{"formula": "LiH (Fm-3m, rock-salt, deuteride, 6LiD isotopic composition, 298 K)", "source": "measured", "unit cell": "a = 4.07 Å"}
{"formula": "Pd2Cr3 (Fm-3m, fcc)", "source": "measured", "unit cell": "a = 3.847 Å"}